Laboratory data

NdFe3(BO3)4 | measured | magnetic order antiferromagnetic
LaVO3 (Pnma, GdFeO3-type perovskite, C-type spin order of V) | measured | magnetic order antiferromagnetic
CsNiF3 (ferromagnetic chains along c, antiferromagnetic order in ab-planes) | measured | magnetic order antiferromagnetic
Fe0.88Ru0.12 (Im-3m, film, bcc, sputter-deposited) | measured | magnetic order ferromagnetic
NH4MnF3 (perovskite) | measured | magnetic order antiferromagnetic
CuF2 | measured | magnetic order antiferromagnetic
CoCl2(H2O)6 | measured | magnetic order antiferromagnetic
Mn0.9Fe0.1Te2 (Pa-3, powder, pyrite) | measured | magnetic order antiferromagnetic
ErCu4Al8 | measured | magnetic order antiferromagnetic
GdC2 | measured | magnetic order antiferromagnetic
Mn0.965Co1.035Ge (Pnma, polycrystal, orthorhombic TiNiSi type) | measured | magnetic order ferromagnetic
NaV2O4 (Pnma, calcium ferrite type, incommensurate helical) | measured | magnetic order antiferromagnetic
CrCl3 (A-type) | measured | magnetic order antiferromagnetic
CoO (rocksalt) | measured | magnetic order antiferromagnetic
Cr (spin density wave along (001)) | measured | magnetic order antiferromagnetic
TbCu0.4Ge2 (Cmcm, CeNiSi2 type) | measured | magnetic order antiferromagnetic
LuMnO3 (perovskite, E-type, with additional alternating spin canting along c) | measured | magnetic order antiferromagnetic
Fe0.55Mn0.40Al0.05 (Fm-3m, powder, fcc, disordered alloy) | measured | magnetic order antiferromagnetic
La0.5Ca0.5MnO3 (charge ordered, ferromagnetic at higher temperature) | measured | magnetic order antiferromagnetic
FeCl2 (metamagnet, strongly anisotropic) | measured | magnetic order antiferromagnetic
Cu2FeSnS4 (at low temperatures) | measured | magnetic order antiferromagnetic
RbCoCl3 (P63/mmc) | measured | magnetic order antiferromagnetic
TbCoC2 | measured | magnetic order ferromagnetic
U3As4 | measured | magnetic order ferromagnetic
CrBr3 (bulk, at 10 K) | measured | magnetic order ferromagnetic
Fe3S4 | measured | magnetic order ferrimagnetic
MnCr1.2Al0.8O4 (Fd-3m, spinel) | measured | magnetic order ferrimagnetic
Y(Co0.85Al0.15)2 (Laves phase, weakly itinerant) | measured | magnetic order ferromagnetic
K2FeF5 (Pna21, slightly canted from b axis) | measured | magnetic order antiferromagnetic
Ce2Co7B3 (metamagnetic, below 3 T) | measured | magnetic order antiferromagnetic
La0.7Ca0.3MnO3 (metallic below Curie temperature) | measured | magnetic order ferromagnetic
LaCrO3 (distorted perovskite) | measured | magnetic order antiferromagnetic